Values from experiment

C (diamond) was studied experimentally, and its unit cell equals a = 3.566 Å. As measured, Nd4Ni2Ga17 (Ce4Ni2Ga17 type) is found to have a unit cell of a = 4.261 Å, c = 45.55 Å. As measured, Pb0.59Fe3(AsO4)0.18(SO4)1.82(OH)6 (arsenian plumbojarosite, trigonal) is found to have a unit cell of a = 7.314 Å, c = 33.736 Å. MnTe (P63/mmc, α, NiAs type, 298 K) was studied experimentally, and its unit cell equals a = 4.147 Å, c = 6.711 Å. Ni(NH3)6(SO3F)2 (J1_1 type) was studied experimentally, and its unit cell equals a = 11.48 Å. As measured, Ba3(AsO4)2 (R-3m, trigonal) is found to have a unit cell of a = 5.753 Å, c = 21.18 Å. As measured, KFe3AlSi3O10(OH)2 (powder, biotite, possibly about 6% Al in octahedral sites) is found to have a unit cell of a = 5.391 Å, b = 9.337 Å, c = 10.324 Å. CaAl2O4 (powder, orthorhombic, metastable modification) was studied experimentally, and its unit cell equals a = 8.737 Å, b = 8.076 Å, c = 15.125 Å. As measured, Na4Al3Si9O24Cl (P4/m, marialite, synthetic) is found to have a unit cell of a = 12.075 Å, c = 7.516 Å. As measured, NiZr2 (cubic, rapidly quenched by melt spinning) is found to have a unit cell of a = 12.27 Å. As measured, SiC (α) is found to have a unit cell of a = 3.1 Å. As measured, MoN0.50 (Fm-3m, B1 (NaCl)) is found to have a unit cell of a = 4.165 Å. SnS (orthorhombic) was studied experimentally, and its unit cell equals a = 11.18 Å, b = 3.98 Å, c = 4.33 Å. As measured, SrFe0.875Co0.125AsF (P4/nmm, ZrCuSiAs structure) is found to have a unit cell of a = 4.002 Å, c = 8.943 Å. Sn2Rh (I4/mcm, CuAl2 type (C16)) was studied experimentally, and its unit cell equals a = 6.41 Å, c = 5.65 Å. As measured, YBa2Cu3O6.19 (tetragonal, annealed under vacuum at 450 C) is found to have a unit cell of a = 3.859 Å, c = 11.8 Å. As measured, S (β, monoclinic) is found to have a unit cell of a = 10.92 Å, b = 10.98 Å, c = 11.04 Å. As measured, NbSn2 (Mg2Cu type) is found to have a unit cell of a = 9.85 Å, b = 5.64 Å, c = 19.12 Å. Na2AlSi3O8(OH) (ussingite) was studied experimentally, and its unit cell equals a = 7.256 Å, b = 7.686 Å, c = 8.683 Å. As measured, CdGa2Te4 (body-centred tetragonal, high-temperature phase) is found to have a unit cell of a = 8.56 Å, c = 48.24 Å. As measured, AlTb3C (Pm-3m, cubic antiperovskite) is found to have a unit cell of a = 4.876 Å. As measured, B4C (hexagonal axes) is found to have a unit cell of a = 5.6 Å, c = 12.12 Å. FeSe (P4/nmm, polycrystal, tetragonal) was studied experimentally, and its unit cell equals a = 3.774 Å, c = 5.526 Å. As measured, Ho3CrS6 (orthorhombic) is found to have a unit cell of a = 13.15 Å, b = 16.4 Å, c = 3.7 Å. Ca8.8P6O25.92H1.92 (hydroxyapatite) was studied experimentally, and its unit cell equals a = 9.435 Å, c = 6.865 Å. As measured, KCrV2O7 (powder, monoclinic) is found to have a unit cell of c = 6.891 Å. H6Fe14(PO4)12(OH)12 (I41/amd, powder) was studied experimentally, and its unit cell equals a = 5.18 Å, c = 13.034 Å. Ag5Al3 (hexagonal) was studied experimentally, and its unit cell equals a = 2.876 Å. As measured, YBa2Cu4O8 (124) is found to have a unit cell of a = 3.84 Å, b = 3.87 Å, c = 27.231 Å. As measured, NaCl (Fm-3m, powder, NaCl type, 302 K) is found to have a unit cell of a = 5.641 Å. PbO2 (P42/mnm, powder, rutile) was studied experimentally, and its unit cell equals a = 4.955 Å, c = 3.383 Å. As measured, SmCl3(H2O)6 (298 K) is found to have a unit cell of c = 8 Å.